Measurements on C (amorphous, amorphous carbon) yield a longitudinal speed of sound of 3.9 km/s.
Measurements on CaF2 (along [111], 293 K) yield a longitudinal speed of sound of 6.5 km/s.
Measurements on Ag yield a longitudinal speed of sound of 3.8 km/s.
Measurements on Sm yield a longitudinal speed of sound of 2.9 km/s.
By experiment, one obtains for Mg (hexagonal, along c, 293 K) a longitudinal speed of sound of 5.8 km/s.
Measurements on NaF (along [111]) yield a longitudinal speed of sound of 5.5 km/s.
Measurements on Au yield a longitudinal speed of sound of 3.2 km/s.
By experiment, one obtains for Dy a longitudinal speed of sound of 3 km/s.
By experiment, one obtains for NaCl (cubic, along [100], 298 K) a longitudinal speed of sound of 4.8 km/s.
By experiment, one obtains for Zn (bulk (plate) velocity) a longitudinal speed of sound of 4.2 km/s.
Measurements on Al2SiO4F2 (topaz, mean value for mineral) yield a longitudinal speed of sound of 8.9 km/s.
Measurements on SiO2 (along [001]) yield a longitudinal speed of sound of 6.3 km/s.